Measured properties

composition	unit cell (measured)
CaCoBP2O8(OH)(H2O)2 (triclinic)	a = 6.579 Å, b = 7.832 Å, c = 8.817 Å
Na4Al3Si9O24Cl (marialite, synthetic end member, tetragonal)	a = 12.075 Å, c = 7.516 Å
Te (selenium type, hexagonal)	a = 4.445 Å, c = 5.912 Å
Zr	a = 3.232 Å, c = 5.147 Å